Measured properties

- Pd (film, polycrystalline): work function (measured) 5.55 eV
- Ti (approximate value): work function (measured) 4.1 eV
- Rh (polycrystal, preferred literature value): work function (measured) 4.98 eV
- Cr (Richardson plot value): work function (measured) 4.6 eV
- W (clean, bulk): work function (measured) 4.54 eV
- Bi: work function (measured) 4.29 eV
- Re (W0 in W = W0 + alpha T, extrapolated to 0 K): work function (measured) 5.1 eV
- Er (polycrystal): work function (measured) 3.25 eV
- YSi2: work function (measured) 3.2 eV
- SrTiO3 ((100) face, polished and annealed): work function (measured) 4.2 eV
- Re ((1010) face): work function (measured) 5.15 eV
- Si: work function (measured) 4.75 eV
- Pt: work function (measured) 5.43 eV
- Mn (polycrystal, preferred literature value): work function (measured) 3.9 eV
- Mo ((100) face, relative to emitter average): work function (measured) 4.45 eV
- Nb (Im-3m, (110) face, bcc): work function (measured) 4.67 eV
- Al (film, transistor contact metal): work function (measured) 4.05 eV
- W (mean of literature values): work function (measured) 4.5 eV
- SrTiO3 (Nb-doped substrate): work function (measured) 4.1 eV
- Cr (Im-3m, A2): work function (measured) 4.59 eV
- Fe ((001) face, approximate value): work function (measured) 4.4 eV
- Sc2O3 (apparent (Richardson) work function, above 1700 K): work function (measured) 3.66 eV
- Pt: work function (measured) 5.85 eV
- Ba (mean of literature values, surface cleanliness less certain): work function (measured) 2.52 eV
- Ni (polycrystal, fcc, mean of 7 values): work function (measured) 5.06 eV
- NbAl3: work function (measured) 3.42 eV
- Fe (effective work function): work function (measured) 4.72 eV
- Th (polycrystal, Richardson plot value, fitted with A): work function (measured) 3.38 eV
- V: work function (measured) 4 eV
- Au ((111) face, fcc): work function (measured) 5.31 eV
- Eu2O3 (apparent, from Richardson plot): work function (measured) 2.6 eV
- VC (film, deposited on tantalum, 17.5% combined C, 1603 to 1703 K): work function (measured) 3.9 eV